Reported measurements

Task: give the experimental result for TiO2 (P42/mnm, at 1530 nm, rutile, in the basal plane).
Answer: refractive index 2.4

Q: What refractive index has been measured for Ca2MgAl2BSi4O15(OH) (at 589 nm, magnesioaxinite, triclinic)?
A: 1.7.

Q: What refractive index has been measured for Nb (at 4762 nm)?
A: 5.1.

Q: What refractive index has been measured for NaNO3 (at 589 nm, nitratine, mean refractive index)?
A: 1.5.

Task: give the experimental result for LiNbO3 (at 600 nm, along c, 298 K).
Answer: refractive index 2.2

Q: What refractive index has been measured for As2Se3 (amorphous, at 3000 nm)?
A: 2.8.

Task: give the experimental result for Sc2Si2O7 (C2/m, at 589 nm, thortveitite, greatest principal value).
Answer: refractive index 1.8

Task: give the experimental result for LiKPt(CN)4(H2O)3 (at 589 nm, middle principal value).
Answer: refractive index 1.6

Q: What refractive index has been measured for S (at 589 nm, alpha, orthorhombic, greatest principal value)?
A: 2.2.

Q: What refractive index has been measured for Li2GeO3 (at 589 nm)?
A: 1.7.

Q: What refractive index has been measured for NH4HSO4 (at 589 nm, orthorhombic, middle principal value)?
A: 1.5.

Q: What refractive index has been measured for ZrO2 (film, at 550 nm, substrate at 200 C)?
A: 2.